Experiments find that CdS (298 K) has a standard entropy of 69 J/(mol K).
Experiment gives Ca2Al2(OH)10(H2O)2.5 (AFm, 298 K) a standard entropy of 450 J/(mol K).
Experiment gives NiSi2 (298 K) a standard entropy of 65.3 J/(mol K).
Experiment gives GeTe (298 K) a standard entropy of 89.956 J/(mol K).
Experiment gives Fe (α cubic) a standard entropy of 27 J/(mol K).
Experiments find that YN (cubic, 298 K) has a standard entropy of 37.7 J/(mol K).
Experiment gives Mg2SiO4 (ringwoodite, 298 K) a standard entropy of 82.7 J/(mol K).
Experiment gives Hg2I2 a standard entropy of 242.67 J/(mol K).
Experiment gives YCl3 (monoclinic, 298 K) a standard entropy of 140.2 J/(mol K).
Experiments find that NaB3O5 (298.15 K) has a standard entropy of 116.11 J/(mol K).
Experiment gives HBO2 (298 K) a standard entropy of 37.66 J/(mol K).
Experiment gives Al2O3 (α-corundum, 298 K) a standard entropy of 50.9 J/(mol K).